Measured properties

According to lab measurements, Li2Si2O5 (Cc) has a density of 2.5 g/cm³. In the laboratory, CuI (F-43m, sphalerite) shows a density of 5.6 g/cm³. In the laboratory, Ru2Si3 (Pbcn, orthorhombic, Ru2Si3 type) shows a density of 7 g/cm³. According to lab measurements, HgAl2Te4 (I-4) has a density of 5.7 g/cm³. In the laboratory, SiO2 (quartz, initial density of shock specimen) shows a density of 2.7 g/cm³. According to lab measurements, CdAl2S4 (Fd-3m, spinel, phase made at high pressure) has a density of 3.6 g/cm³. In the laboratory, AlPO4(H2O)2 (metavariscite) shows a density of 2.5 g/cm³. In the laboratory, Pb3(PO4)2 (C2/c, low-temperature monoclinic, directly measured density) shows a density of 7.4 g/cm³. In the laboratory, Ba(OH)2 shows a density of 4.5 g/cm³. According to lab measurements, CaAlB3O7 (Cmme, johachidolite, measured specific gravity) has a density of 3.4 g/cm³. According to lab measurements, Ag2Pb5Sb6S15 (Pnma, owyheeite, calculated from X-ray cell) has a density of 6.4 g/cm³. According to lab measurements, NaBr (B1) has a density of 3.2 g/cm³. According to lab measurements, KLiFeAl(AlSi3O10)(OH)2 (zinnwaldite) has a density of 2.9 g/cm³. In the laboratory, Lu (293 K) shows a density of 9.7 g/cm³. According to lab measurements, ZnS (polycrystal, CVD standard grade, mixed cubic and hexagonal) has a density of 4.1 g/cm³. In the laboratory, ZrO2 (cubic) shows a density of 5.9 g/cm³. In the laboratory, ThB66 (Fm-3c, YB66 type) shows a density of 2.9 g/cm³. In the laboratory, Er2(SO4)3 (Pbcn, orthorhombic, directly measured, not X-ray density) shows a density of 3.6 g/cm³. In the laboratory, Fe23B6 (theoretical density) shows a density of 7.4 g/cm³. In the laboratory, Ag4P2O7 (293 K) shows a density of 5.3 g/cm³. In the laboratory, CoO (298 K) shows a density of 6.4 g/cm³. According to lab measurements, NaIO4 (I41/a, scheelite type) has a density of 4.1 g/cm³. In the laboratory, Ca3(SiO3OH)2(H2O)2 (Cc, afwillite, calculated from X-ray cell) shows a density of 2.6 g/cm³. In the laboratory, Ag (from specific gravity) shows a density of 11 g/cm³.